## Ge
Measured results
melting point: 935 °C

## AsCl5 (melts with partial decomposition)
Measured results
melting point: -50 °C